Values from experiment

Q: What unit cell has been measured for PbCuNd(CO3)3(OH)(H2O)1.5 (schuilingite-(Nd))?
A: a = 7.43 Å, b = 18.89 Å, c = 6.4 Å.

Task: give the experimental result for Mo4O11 (monoclinic).
Answer: unit cell a = 24.54 Å, b = 5.439 Å, c = 6.701 Å

Q: What unit cell has been measured for CuFe6(PO4)4(OH)8(H2O)4 (chalcosiderite)?
A: a = 7.68 Å, b = 10.2 Å, c = 7.9 Å.

Q: What unit cell has been measured for Fe3O4 (magnetite)?
A: a = 8.397 Å.

Q: What unit cell has been measured for CaThF6 (P63/mmc, LaF3 type (tysonite))?
A: a = 4.033 Å, c = 7.189 Å.

Task: give the experimental result for RbCl (Fm-3m, rock salt).
Answer: unit cell a = 6.6 Å

Task: give the experimental result for Ba2Ge4S10 (Fd-3m).
Answer: unit cell a = 14.899 Å

Task: give the experimental result for Pu (β, monoclinic).
Answer: unit cell a = 11.83 Å, b = 10.449 Å, c = 9.227 Å

Q: What unit cell has been measured for Al(PO3)3 (I-43d, cubic)?
A: a = 13.63 Å.

Q: What unit cell has been measured for GdCo3B2 (P6/mmm, 298 K)?
A: c = 3.019 Å.

Q: What unit cell has been measured for AcOF (Fm-3m, fluorite type)?
A: a = 5.943 Å.

Q: What unit cell has been measured for K3GeS3(OH)(H2O) (triclinic)?
A: a = 6.684 Å, b = 7.459 Å, c = 10.003 Å.

Q: What unit cell has been measured for GdOF (R-3m, rhombohedral, hexagonal axes)?
A: a = 3.869 Å, c = 19.27 Å.

Q: What unit cell has been measured for CuLi2Fe(CN)6 (J2_1 or related type, cubic)?
A: a = 9.98 Å.

Task: give the experimental result for MgO (Fm-3m, powder, NaCl type, fine powder, 298 K).
Answer: unit cell a = 4.212 Å

Task: give the experimental result for BaTiO3 (single lattice constant quoted, treated as cubic, 298 K).
Answer: unit cell a = 4.004 Å